Experimental results

NiS (from heat capacity near 40 K, apparently counted per formula unit rather than per atom, calorimetric) | measured | Debye temperature 287 K
Na (at T about half the Debye temperature, calorimetric) | measured | Debye temperature 150 K
Sn (fitted to room-temperature data, calorimetric, 298 K) | measured | Debye temperature 170 K
PtAs2 (approximate) | measured | Debye temperature 325 K
Rb0.30MoO3 (calorimetric) | measured | Debye temperature 310 K
TiN (diffraction) | measured | Debye temperature 671 K
Al (low-temperature limit, calorimetric) | measured | Debye temperature 425 K
HgPt (tetragonal, from recoil-free fraction, in two-phase HgPt/Hg2Pt sample) | measured | Debye temperature 206 K
ZnSe (low-temperature limit) | measured | Debye temperature 275 K
Si (adamantine) | measured | Debye temperature 648 K
Cr (0 K) | measured | Debye temperature 598 K
InP (F-43m, zincblende, calorimetric, 80 K) | measured | Debye temperature 357 K
Au (Bloch-Grüneisen characteristic temperature from resistivity fit, resistivity) | measured | Debye temperature 175 K
ZrB2 (low temperature, acoustic modes only convention, calorimetric) | measured | Debye temperature 585 K
MgO (low-temperature limit) | measured | Debye temperature 953 K
ThB6 (Pm-3m, CaB6 type, average mass model, room temperature to 1000 C, diffraction) | measured | Debye temperature 398 K